Measured properties

Q: What linear thermal expansion coefficient has been measured for ZrC (ceramic, face-centred cubic)?
A: 6.74 10⁻⁶/K.

Task: give the experimental result for B4C (ceramic, 298 to 373 K).
Answer: linear thermal expansion coefficient 3.3 10⁻⁶/K

Task: give the experimental result for GaN (P63mc, wurtzite, in the basal plane, 300 K).
Answer: linear thermal expansion coefficient 3.43 10⁻⁶/K

Q: What linear thermal expansion coefficient has been measured for C (diamond, type IIa, 300 K)?
A: 1 10⁻⁶/K.

Q: What linear thermal expansion coefficient has been measured for KAl11O17 (β-alumina, along c, 298 to 843 K)?
A: 5.6 10⁻⁶/K.

Task: give the experimental result for HgS (F-43m, zincblende, 300 K).
Answer: linear thermal expansion coefficient 7.7 10⁻⁶/K

Q: What linear thermal expansion coefficient has been measured for Zr0.869Ti0.126Hf0.005 (polycrystal, cast alloy, 100 K)?
A: 4.24 10⁻⁶/K.

Q: What linear thermal expansion coefficient has been measured for SiC (ceramic, sintered and HIP-densified, 98% SiC, zero porosity, 303 to 1773 K)?
A: 4.8 10⁻⁶/K.

Q: What linear thermal expansion coefficient has been measured for Nd (α, along a, 298 K)?
A: 7.6 10⁻⁶/K.

Q: What linear thermal expansion coefficient has been measured for Mo (bcc, 293 to 373 K)?
A: 4.9 10⁻⁶/K.

Q: What linear thermal expansion coefficient has been measured for VB2 (293 to 2273 K)?
A: 8.3 10⁻⁶/K.

Q: What linear thermal expansion coefficient has been measured for AlN (hexagonal, whisker)?
A: 4 10⁻⁶/K.

Q: What linear thermal expansion coefficient has been measured for Al (piping material, 294 to 589 K)?
A: 25.56 10⁻⁶/K.

Task: give the experimental result for SiC (ceramic, hot-pressed, 98% SiC, zero porosity, 303 to 1773 K).
Answer: linear thermal expansion coefficient 4.5 10⁻⁶/K

Task: give the experimental result for Cs (bcc, mean value, mostly over 0-100 C).
Answer: linear thermal expansion coefficient 97 10⁻⁶/K

Q: What linear thermal expansion coefficient has been measured for Xe (solid, 100 K)?
A: 263 10⁻⁶/K.

Q: What linear thermal expansion coefficient has been measured for SbSI (in the basal plane, 300 K)?
A: 42 10⁻⁶/K.

Q: What linear thermal expansion coefficient has been measured for SiO2 (cristobalite, mean across the alpha-beta transition, 293 to 873 K)?
A: 27.1 10⁻⁶/K.

Task: give the experimental result for Ir0.748Os0.252 (polycrystal, 2082 K).
Answer: linear thermal expansion coefficient 8.09 10⁻⁶/K

Task: give the experimental result for YAlO3 (along b, 300 K).
Answer: linear thermal expansion coefficient 8.08 10⁻⁶/K

Task: give the experimental result for Fe3Se4 (300 K).
Answer: linear thermal expansion coefficient 1.85 10⁻⁶/K

Task: give the experimental result for Nd (4.03 K).
Answer: linear thermal expansion coefficient -0.78 10⁻⁶/K

Task: give the experimental result for Ho (P63/mmc, α, hcp (A3), along c, 297 K).
Answer: linear thermal expansion coefficient 19.5 10⁻⁶/K

Task: give the experimental result for Pu (α, 293 to 373 K).
Answer: linear thermal expansion coefficient 54 10⁻⁶/K